Experiment gives KNO3 (at 1 MHz, 293 K) a static permittivity of 5.6. Experiment gives CdTe (V-doped) a static permittivity of 9.4. Experiment gives Al2O3 (film, gaseously anodized film) a static permittivity of 8.5. Experiment gives AgCl (at 10 kHz, 293 K) a static permittivity of 11.2.